Li (293 K) was studied experimentally, and its heat capacity equals 25 J/(mol K). As measured, Y2.7Yb0.3Ga5O12 (garnet, 10 at% Yb-doped) is found to have a heat capacity of 358 J/(mol K).